formula & method & hole mobility [cm²/(V s)] \\
\hline
CuO (6.7e+16 carriers per cm³, p-type, Hall) & experiment & 0.98 \\
GaAs (F-43m, zincblende, p-type, resistivity 1 ohm cm, 300 K) & experiment & 300 \\